Cu25.45In8.51Ga15.43Se50.61 (I-42d, film, 4.9e+16 carriers per cm³, chalcopyrite, p-type polycrystalline film, annealed under Se vapor) was studied experimentally, and its hole mobility equals 38.2 cm²/(V s).

As measured, Si (1.3e+12 carriers per cm³, p-type, B-doped, Hall, 298 K) is found to have a hole mobility of 381 cm²/(V s).

SiC (6H, at doping of 1e16 cm-3, 298 K) was studied experimentally, and its hole mobility equals 90 cm²/(V s).

As measured, InP (highest value obtained, drift, 300 K) is found to have a hole mobility of 150 cm²/(V s).

As measured, Ge2Se3 (amorphous, trap-limited drift mobility, drift) is found to have a hole mobility of 0.016 cm²/(V s).

As measured, Mg2Si (lightly doped, 300 K) is found to have a hole mobility of 65 cm²/(V s).

As measured, CdS (film, p-type, Li-doped, 7 mole % Li in target, granular film, Hall, 298 K) is found to have a hole mobility of 22 cm²/(V s).

As measured, SiC (P63mc, 4H, doping about 1e16 cm-3) is found to have a hole mobility of 115 cm²/(V s).

As measured, GaAs (doping 1e16 cm-3, 300 K) is found to have a hole mobility of 400 cm²/(V s).

As measured, ZnSiAs2 (I-42d, 3e+18 carriers per cm³, chalcopyrite, p-type, 0.1% Se doped, 298 K) is found to have a hole mobility of 30 cm²/(V s).

GaAs (F-43m, zincblende, 293 K) was studied experimentally, and its hole mobility equals 300 cm²/(V s).

As measured, ZnGeP2 (I-42d, 8.7e+16 carriers per cm³, chalcopyrite, Ga-doped, p-type, Hall, 300 K) is found to have a hole mobility of 0.18 cm²/(V s).

As measured, GaN (film, 3.5e+18 carriers per cm³, p-type, Mg-doped, MBE on sapphire, Hall) is found to have a hole mobility of 2.1 cm²/(V s).

Hg0.79Cd0.21Te (77 K) was studied experimentally, and its hole mobility equals 440 cm²/(V s).

As measured, GeSe4 (amorphous, trap-limited drift mobility, drift) is found to have a hole mobility of 0.038 cm²/(V s).

As measured, CdGeAs2 (I-42d, chalcopyrite, 300 K) is found to have a hole mobility of 1500 cm²/(V s).

GaAs (dopant concentration 1e15 cm-3, drift, 300 K) was studied experimentally, and its hole mobility equals 380 cm²/(V s).

Hg0.77Cd0.23Te (film, 8.5e+15 carriers per cm³, p-type, As-doped, MOCVD layer on GaAs, Hall, 77 K) was studied experimentally, and its hole mobility equals 606 cm²/(V s).

YBa2Cu3O6.9 (5.5e+21 carriers per cm³, optimally doped, in the basal plane, Hall, 100 K) was studied experimentally, and its hole mobility equals 19 cm²/(V s).

ZnO (film, 1e+16 carriers per cm³, p-type, N-doped, Hall, 298 K) was studied experimentally, and its hole mobility equals 8 cm²/(V s).

As measured, Si (impurity concentration 1e16 cm-3, 300 K) is found to have a hole mobility of 460 cm²/(V s).

As measured, GaN (film, p-type, Be acceptors compensated with O) is found to have a hole mobility of 150 cm²/(V s).

As measured, CdGeP2 (undoped, 300 K) is found to have a hole mobility of 40 cm²/(V s).

As measured, Ru0.5Pd0.5Sb3 (Im-3, 1.8e+20 carriers per cm³, skutterudite, p-type, 298 K) is found to have a hole mobility of 74 cm²/(V s).

CuGaSe2 (I-42d, 4e+16 carriers per cm³, p-type, vacuum annealed, 76 K) was studied experimentally, and its hole mobility equals 0.2 cm²/(V s).

As measured, ZnSnSb2 (1e+20 carriers per cm³, p-type, 300 K) is found to have a hole mobility of 70 cm²/(V s).

Si (film, 1e+16 carriers per cm³, p-type, 1.0 um (111) film on (111) spinel, Hall) was studied experimentally, and its hole mobility equals 240 cm²/(V s).

Si (Fd-3m, diamond, intrinsic material, 300 K) was studied experimentally, and its hole mobility equals 461 cm²/(V s).

GaN (F-43m, film, 8e+18 carriers per cm³, zinc blende, p-type, on (100) GaAs, Hall, 300 K) was studied experimentally, and its hole mobility equals 3 cm²/(V s).

Si (298 K) was studied experimentally, and its hole mobility equals 460 cm²/(V s).

As measured, InP (Zn-implanted p-type layer, annealed 700 C, sheet hole concentration 2.9e14 cm-2, Hall) is found to have a hole mobility of 48 cm²/(V s).

As measured, Si (bulk, undoped, 298 K) is found to have a hole mobility of 430 cm²/(V s).